Experimental results

| composition | elastic constant C12 [GPa], measured |
|---|---|
| KCl (898 K) | 7.2 |
| Li2B4O7 (298 K) | 8.9 |